Measured properties

compound	magnetic anisotropy constant (experimental) [MJ/m³]
Co (P63/mmc, hcp, bulk magnetocrystalline anisotropy, 298 K)	0.41
Fe2.44Ti0.56O4 (Fd-3m, spinel, K1, 298 K)	-0.007
Fe3O4 (cubic, 298 K)	-0.013
Yb3Fe5O12 (K1, 298 K)	-0.0005
Co (hcp, uniaxial, easy c-axis, along c)	0.45
BaNi2Fe16O27 (P63/mmc, polycrystal, W, K1, crystal-oriented sample, 293 K)	0.21
Gd0.24Fe0.76 (amorphous, film, perpendicular uniaxial constant Ku, evaporated film, 298 K)	0.025
Mn0.62Zn0.41Fe1.97O4 (spinel, K1, 298 K)	0.0002
Fe	0.047
Fe0.763Si0.237 (K1, 298 K)	0.006
Fe3O4 (K1, approximate)	-0.013
Co3Pt (hexagonal, 298 K)	2.1
Ni	-0.0042
NiFe2O4 (spinel, 293 K)	-0.0067
Tm3Fe5O12 (Ia-3d, garnet, K1, 293 K)	-0.0006
Pr2Fe14B	5